| compound | formation enthalpy [kcal/mol], experimental |
|---|---|
| VCl3 (298 K) | -143 |